{"formula": "ZnS (infrared Abbe number, 3-5 um band)", "source": "experimental", "Abbe number": 110}